Values from experiment

Q: What formation enthalpy has been measured for CuO (298 K)?
A: -37.3 kcal/mol.

Task: give the experimental result for CaF2 (298 K).
Answer: formation enthalpy -293.1 kcal/mol

Q: What formation enthalpy has been measured for NaNO3 (291 K)?
A: -111.72 kcal/mol.

Q: What formation enthalpy has been measured for YCl3 (CrCl3 type, 298 K)?
A: -232.7 kcal/mol.